composition & method & diffusion prefactor D0 [cm²/s] \\
\hline
Nb0.4Ti0.6 (interdiffusion, from smoothed plot against composition, for Nb, 1273 to 1863 K) & experiment & 0.0038 \\